formula & method & static permittivity \\
\hline
LiTaO3 (effective value for high-frequency thickness-mode transducer, along c) & experiment & 43 \\
SrTiO3 (cubic, microwave frequency, 298 K) & experiment & 300 \\
Pb0.98Ca0.02ZrO3 (ceramic, orthorhombic perovskite, approximate) & experiment & 99 \\
CaMg(CO3)2 (dolomite, natural mineral) & experiment & 8.45 \\
TeO2 (P41212, paratellurite, unclamped, along a) & experiment & 22.9 \\
Sr2PrSbO6 (tetragonal, at 1 MHz) & experiment & 11 \\
NaCl (film, evaporated film, at 100 Hz after aging in vacuum) & experiment & 5.1 \\
SiO2 (amorphous, film, PECVD at 250 C, undensified) & experiment & 4.9 \\
SiO (film) & experiment & 5.1 \\
LiNbO3 (clamped, congruent, doped 2.5 mol% ZrO2, in the basal plane, 298 K) & experiment & 59 \\
Li2TiO3 (ceramic, rock salt superstructure, at microwave frequency) & experiment & 22 \\
Pb0.4Ca0.6(Mg0.3333Nb0.6667)0.95Sn0.05O3 (ceramic, at 5 GHz) & experiment & 57.4 \\
TiO2 (P42/mnm, ceramic, rutile, at 1 MHz, 298 K) & experiment & 85 \\
Ba0.5Sr0.5TiO3 (ceramic, 298 K) & experiment & 1164 \\
SiO2 (quartz, static (infinite wavelength), in the basal plane) & experiment & 4.38 \\
Te (trigonal) & experiment & 39.5 \\
La58Mg27Ti33O180 (ceramic, at 6.6 GHz) & experiment & 28 \\
BaBi2Ta2O9 (film, orthorhombic layered perovskite, solution-deposited on Pt, 10% excess Bi, annealed at 700 C) & experiment & 282.6 \\
CdSe (unclamped, low frequency, in the basal plane) & experiment & 9.7 \\
Ba4.16Pb1.173Nd8.444Ti18O54 (ceramic, microwave frequency) & experiment & 88 \\
Ca0.65La0.35Ti0.65Al0.35O3 (ceramic, at microwave frequency) & experiment & 44 \\
Ba5.1Sm8.6Ti18O54 (ceramic, microwave frequency, hot-pressed) & experiment & 96 \\
Ba3La2Ti2NbTaO15 (ceramic, microwave) & experiment & 46.5 \\
SiO2 (amorphous, film, gate dielectric, approximate) & experiment & 3.9 \\